FeWO4 (wolframite) | experimental | unit cell b = 5.703 Å, c = 4.952 Å